CrSiTe3
Bandgap: 0.4 eV

YSi
Bandgap: 0 eV